Reported measurements

- NiCo2S4 (Fd-3m, spinel, 298 K): resistivity (measured) 400 μΩ cm
- Ti (commercially pure metal, 293 K): resistivity (measured) 54 μΩ cm
- Co (273 K): resistivity (measured) 5.24 μΩ cm
- NiSi2 (film, 57 nm layer, Ni-implanted Si, annealed 700 C, Si:Ni 2.08, 300 K): resistivity (measured) 73.5 μΩ cm
- Li (polycrystal, 78.2 K): resistivity (measured) 1.04 μΩ cm
- Np (γ, bcc, high-temperature phase): resistivity (measured) 110 μΩ cm
- Al (293.15 K): resistivity (measured) 2.778 μΩ cm
- Au (printed as conductivity): resistivity (measured) 2.21 μΩ cm
- Fe0.78Al0.22 (12 wt% Al): resistivity (measured) 100 μΩ cm
- Al (overhead line conductor wire): resistivity (measured) 2.82 μΩ cm
- C16ICl (conductivity, in the basal plane, 298 K): resistivity (measured) 2.86 μΩ cm
- Ti (293 K): resistivity (measured) 42.12 μΩ cm
- Mo2C (hexagonal, L'3 type): resistivity (measured) 133 μΩ cm
- C48K (stage 4, along c): resistivity (measured) 40000 μΩ cm
- Rb (Im-3m, bcc (A2)): resistivity (measured) 11.29 μΩ cm
- Fe (Im-3m, α (bcc), 293 K): resistivity (measured) 11 μΩ cm
- Cu (cubic, purest metal, from measured resistivity-temperature coefficient product, 273 K): resistivity (measured) 1.55 μΩ cm
- Ag (conductivity, 373 K): resistivity (measured) 2.1 μΩ cm
- Na (bcc, 293 K): resistivity (measured) 4.7 μΩ cm
- Cd (hcp, 293 K): resistivity (measured) 6.83 μΩ cm
- Cu0.284Ni0.716 (polycrystal, 400 K): resistivity (measured) 45.4 μΩ cm
- WO2 (monoclinic, approximate value, 300 K): resistivity (measured) 3000 μΩ cm
- Ag: resistivity (measured) 1.55 μΩ cm
- Ru (200 K): resistivity (measured) 4.3 μΩ cm